Values from experiment

| formula | unit cell, experimental |
|---|---|
| LiMnCrO4 (Fd-3m, spinel) | a = 8.197 Å |
| Sr2TaO3N (I4/mmm, K2NiF4 type) | a = 4.039 Å, c = 12.601 Å |
| C (P63/mmc, graphite 2H) | a = 2.46 Å, c = 6.7 Å |
| Cr (polycrystal, sintered electrolytic Cr, 293.15 K) | a = 2.885 Å |
| Ni43Mn38Ga19 (Fm-3m, L2_1, austenite, above room temperature) | a = 5.923 Å |
| Cl2 (orthorhombic) | a = 6.24 Å |
| BaF2 (Fm-3m, fluorite, 298 K) | a = 6.196 Å |
| MnHg (Pm-3m, powder, CsCl type, 291 K) | a = 3.314 Å |
| Fe2NiP (I-4, rhabdite, Ni3P type, natural meteorite crystal) | a = 9.04 Å, c = 4.462 Å |
| SrFe0.925S0.075O3 (powder, cubic, oxygen-deficient (3-delta, delta unspecified), heated in O2) | a = 3.869 Å |
| BaTiO3 (film, epitaxial on SrTiO3(100), Pt-capped) | a = 3.96 Å, c = 4.08 Å |
| HoNi4B (P6/mmm, 298 K) | c = 6.942 Å |
| Th0.37Na0.63B6 (cubic solid solution) | a = 4.142 Å |
| Tb2Ti2O7 (Fd-3m) | a = 10.148 Å |
| Mn3O4 (H1_1 type, tetragonal) | a = 5.76 Å, c = 9.44 Å |
| La0.5Ca0.5Mn0.85Cu0.15O3 (powder, orthorhombic perovskite, nominal composition, 298 K) | a = 5.419 Å, b = 7.664 Å, c = 5.421 Å |